Measurements on BaCa2Si3O9 (at 589 nm, walstromite, middle principal value) yield a refractive index of 1.684. Measurements on Si (amorphous, at 248 nm) yield a refractive index of 1.69.